Measured properties

Tl2Te by measurement -> melting point 412 °C